{"formula": "TiAl (P4/mmm, polycrystal, L1_0 (gamma), single-phase, composition off-stoichiometric, electropolished, 298 K)", "source": "measured", "Young's modulus [GPa]": 174}
{"formula": "Ce0.12Zr0.88O2 (ceramic, tetragonal, hot isostatically pressed 12Ce-TZP)", "source": "measured", "Young's modulus [GPa]": 205}
{"formula": "Cu (polycrystal, 993 K)", "source": "measured", "Young's modulus [GPa]": 86}
{"formula": "Mo (polycrystal, bcc, 293 K)", "source": "measured", "Young's modulus [GPa]": 325}
{"formula": "ZrO2 (polycrystal)", "source": "measured", "Young's modulus [GPa]": 250}
{"formula": "SN (uncertainty 50%, along b)", "source": "measured", "Young's modulus [GPa]": 21}
{"formula": "Al2O3 (sapphire)", "source": "measured", "Young's modulus [GPa]": 421}
{"formula": "Cd (polycrystal)", "source": "measured", "Young's modulus [GPa]": 51}